Experiments find that Pu (δ, interdiffusion, 3-7.9 at.% Ga, for Ga, 623 to 790 K) has a diffusion prefactor D0 of 1.3 cm²/s.